composition, source, unit cell
Nd2O3 (P321), lab-measured, "a = 3.83 Å, c = 6 Å"
PbTeO3 (tetragonal), lab-measured, a = 5.33 Å
CrCl3(H2O)6 (trans-[CrCl2(H2O)4]Cl·2H2O isomer), lab-measured, b = 6.83 Å
SiC (51R), lab-measured, "a = 3.08 Å, c = 128.43 Å"